| formula | elastic constant C12 [GPa], lab-measured |
|---|---|
| MgO(Al2O3)3.5 (spinel, 298 K) | 168 |
| Ar (solid, 82.3 K) | 1.56 |
| GaAs (F-43m, zincblende, 298 K) | 54 |
| Fe (Im-3m, bcc, 298 K) | 136 |
| CrMnFeCoNi (fcc, 300 K) | 108 |
| LiF (293 K) | 42.6 |
| Na0.47Ca0.53Al1.53Si2.47O8 (plagioclase, natural An53, finely twinned, treated as monoclinic, X=a Y=b Z=c*) | 50.7 |
| Zr (P63/mmc, hcp, 1073 K) | 83.8 |
| SrO (Fm-3m, rocksalt) | 46 |
| MgSiO3 (perovskite, orthorhombic, adiabatic, 298 K) | 117 |
| K (cubic, adiabatic, 298 K) | 3.1 |
| K (Im-3m, bcc) | 3.18 |
| Si | 64.5 |
| Dy (300 K) | 25.3 |
| ZnSe (300 K) | 53.9 |
| Y3Al5O12 (cubic) | 113 |
| Ti (hexagonal, 298 K) | 92 |
| Fe (adiabatic, 298 K) | 132 |
| KH2AsO4 | 0.77 |
| Mo (adiabatic, 298 K) | 172.4 |
| Fe (Im-3m, bcc) | 138.1 |
| C (Fd-3m, diamond, 300 K) | 125 |
| Pb0.05Sn0.95Te (Fm-3m, NaCl structure, 298 K) | 6.9 |
| TmSe0.32Te0.68 | 3.67 |
| PbF2 (300 K) | 47.2 |
| AgCl (Fm-3m, NaCl type, adiabatic, 300 K) | 36.11 |
| YbAs (Fm-3m, NaCl structure) | 147.8 |
| Pb (cubic) | 42.3 |
| Cr | 66 |
| TiO2 (rutile) | 173.3 |
| CaMgSi2O6 (diopside) | 84.4 |
| Sn (diamond) | 29 |